Measured properties

BaSO4 (baryte) by measurement -> elastic constant C11 89 GPa
Fe (cubic) by measurement -> elastic constant C11 231 GPa
Y3Fe5O12 (garnet, 300 K) by measurement -> elastic constant C11 269 GPa
NaCl (extrapolated to 0 K, 0 K) by measurement -> elastic constant C11 57 GPa
KBr (298 K) by measurement -> elastic constant C11 35 GPa
TlAl(SO4)2(H2O)12 (298 K) by measurement -> elastic constant C11 29 GPa
Mg0.8Fe0.2SiO3 (orthorhombic pyroxene, 298 K) by measurement -> elastic constant C11 231 GPa
Li2O by measurement -> elastic constant C11 216 GPa
SiO2 (amorphous, fused quartz, 291 K) by measurement -> elastic constant C11 79 GPa
Ag (300 K) by measurement -> elastic constant C11 124 GPa
Si (Fd-3m, diamond structure) by measurement -> elastic constant C11 167 GPa
Hg (rhombohedral, 83 K) by measurement -> elastic constant C11 36 GPa
ZnO (film, c-axis-oriented sputtered film on Al2O3, effective constants) by measurement -> elastic constant C11 157 GPa
CsCl (298 K) by measurement -> elastic constant C11 36 GPa
Ti0.596Nb0.404 (Im-3m, bcc, annealed 65 h at 1700 C) by measurement -> elastic constant C11 156 GPa
YbAgGe (P-62m, hexagonal, zero field, 4.2 K) by measurement -> elastic constant C11 62 GPa